Laboratory data

composition & method & pressure slope of the gap [meV/GPa] \\
\hline
Ga0.5In0.5P (film, ordered epilayer (sample B), linear term of quadratic fit, photoluminescence, 298 K) & experiment & 81 \\
Si (indirect, valence band to X minimum) & experiment & -15 \\
GaP (F-43m, zinc blende, indirect gap, optical under hydrostatic pressure, 300 K) & experiment & -11 \\
GaAs (optical gap, hydrostatic, 298 K) & experiment & 113 \\
C60 (fullerene, initial zero-pressure slope, high-energy absorption threshold, optical absorption edge) & experiment & -150 \\
AgInSe2 (absorption, 300 K) & experiment & 27 \\
CuInSe2 (I-42d, chalcopyrite) & experiment & 28 \\